Nd5Fe2B6 (Nd1 3a site, for Nd, 1.8 K) | measured | ordered moment 2.36 μB
UPt3 (hexagonal, approximate, small-moment state, for U) | measured | ordered moment 0.02 μB
GeCo2O4 (Fd-3m, cubic, for Co, 4.2 K) | measured | ordered moment 3.2 μB
Fe0.5Co0.5 (approximate, nearly independent of Co content, for Co) | measured | ordered moment 1.8 μB